compound, source, unit cell
"Lu5Ir4Ge10 (P4/mbm, Sc5Co4Si10 type)", measured, "a = 12.831 Å, c = 4.252 Å"
K2Sb(AsO4)O2, measured, "a = 9.603 Å, b = 5.972 Å, c = 11.304 Å"
"Tb2SnS5 (orthorhombic, Sm2SnS5 type)", measured, "a = 11.15 Å, b = 7.75 Å, c = 3.87 Å"
CuNd3GeS7 (hexagonal), measured, a = 10.123 Å
"Cu0.5Li0.5InTe2 (I-42d, chalcopyrite)", measured, "a = 6.277 Å, c = 12.495 Å"
"AlTi (P4/mmm, tetragonal P4/mmm, phase in multiphase Y-alloyed TiAl, 298 K)", measured, "a = 2.824 Å, c = 4.07 Å"
"LiCoO2 (Fd-3m, LT, cubic spinel-type)", measured, a = 8.002 Å
"Yb0.13In0.02Co3FeSb12 (Im-3, powder, filled skutterudite)", measured, a = 9.066 Å
"Cu6PS5Br (F-43m, 298 K)", measured, a = 9.728 Å
Na2BeSiO4 (orthorhombic), measured, "a = 9.861 Å, b = 4.911 Å, c = 13.875 Å"
SmRhO3 (orthorhombic), measured, "a = 5.321 Å, b = 5.761 Å, c = 7.708 Å"
"LaOFeAs (orthorhombic, 4 K)", measured, "a = 5.71 Å, b = 5.682 Å, c = 8.726 Å"